Magnesium monoxide is an insulator with an energy gap of approximately 7.8 eV.

The energy gap of AgMg is 0 eV, as it is metallic.